When C (graphite, in the basal plane) is measured, the resistivity is 30 μΩ cm.

Researchers measured Ni0.76Al0.24 (polycrystal, nominal composition, includes residual resistivity 9.05 uohm cm, 300 K) and found that its resistivity is 51.3 μΩ cm.

When Pt (annealed, high-purity grade, 973 K) is measured, the resistivity is 34.3 μΩ cm.

Researchers measured Ag0.798Pd0.202 (80 wt% Ag, 300 K) and found that its resistivity is 10.17 μΩ cm.

When Nb (99.53 wt% Nb, 0.35 wt% Ta, 293 K) is measured, the resistivity is 15.5 μΩ cm.

When W (273 K) is measured, the resistivity is 4.96 μΩ cm.

Researchers measured Cd (drawn, 573.15 K) and found that its resistivity is 16.5 μΩ cm.

Researchers measured VSi2 (hexagonal) and found that its resistivity is 66 μΩ cm.

When Ti (film, sputtered thin film, approximate) is measured, the resistivity is 50 μΩ cm.

When Cs (polycrystal, 200 K) is measured, the resistivity is 12.2 μΩ cm.

When Ag0.899Pd0.101 (90 wt% Ag, 100 K) is measured, the resistivity is 4.72 μΩ cm.

Researchers measured Ni (293 K) and found that its resistivity is 6.901 μΩ cm.